## Al0.520Fe0.480 (polycrystal, for Co)
Experimental results
activation energy of diffusion: 280.5 kJ/mol

## Zn (for Hg, along c, 533 to 686 K)
Experimental results
activation energy of diffusion: 82.4 kJ/mol

## Co0.92Ni0.08 (for Co)
Experimental results
activation energy of diffusion: 340 kJ/mol

## Pd (Fm-3m, fcc, for H)
Experimental results
activation energy of diffusion: 25.1 kJ/mol